Measured properties

Experiment gives Ca7(SiO4)3F1.4(OH)0.6 (Pnma, at 589 nm, fluorchegemite, greatest principal value) a refractive index of 1.619.
Experiments find that Al2SiO4F2 (Pnma, at 589 nm, topaz, natural colorless Brazilian crystal, least principal value) has a refractive index of 1.612.
Experiment gives ZnS (film, infrared, approximate) a refractive index of 2.2.
Experiment gives (NH4)2Ce(NO3)6 (at 589 nm, middle principal value) a refractive index of 1.673.
Experiment gives HIO3 (at 1500 nm, α, least principal value, 293 K) a refractive index of 1.8018.
Experiment gives BaB2O4 (at 1588 nm, along c) a refractive index of 1.539.
Experiment gives LiH2PO3 (at 579 nm, least principal value) a refractive index of 1.537.
Experiments find that CdTe (film, at 600 nm, evaporated layer) has a refractive index of 3.3.
Experiments find that NaAlO2 (at 589 nm) has a refractive index of 1.566.
Experiment gives TiO2 (P42/mnm, at 5500 nm, rutile, in the basal plane) a refractive index of 2.2.
Experiments find that Mg1.75Fe5.25Si8O22F2 (at 589 nm, cummingtonite, monoclinic, least principal value) has a refractive index of 1.647.
Experiments find that CaZrSi3O9(H2O)3 (R32, at 589 nm, calciohilairite, in the basal plane) has a refractive index of 1.622.
Experiments find that NaNO2 (orthorhombic, least principal value) has a refractive index of 1.34.
Experiment gives Na4P2O7(H2O)10 (monoclinic, single listed value) a refractive index of 1.4525.
Experiment gives Ca2Mg5Si8O22(OH)2 (at 589 nm, tremolite, natural gem material, Lelatema, Tanzania, least principal value) a refractive index of 1.608.
Experiment gives ZrSiO4 (at 589 nm, zircon, in the basal plane) a refractive index of 1.924.
Experiment gives S (at 589 nm, α, middle principal value) a refractive index of 2.04.
Experiments find that Ca(BiO)2(CO3)2 (I4/mmm, at 589 nm, beyerite, in the basal plane) has a refractive index of 2.13.
Experiment gives In0.44Sn0.03O0.53 (amorphous, film, at 1120 nm, indium tin oxide, 200 nm thick, grown at room temperature in 10 mtorr oxygen) a refractive index of 1.5.
Experiment gives Si (at 365 nm) a refractive index of 6.41.
Experiment gives Ag3AsS3 (at 4620 nm, proustite, along c, 293 K) a refractive index of 2.5178.
Experiments find that S (at 589 nm, orthorhombic, least principal value, 293 K) has a refractive index of 1.9579.
Experiment gives TiO2 (P42/mnm, at 434 nm, rutile, along c) a refractive index of 3.2232.
Experiment gives CaBa(CO3)2 (at 589 nm, barytocalcite, natural, minor Sr, least principal value) a refractive index of 1.528.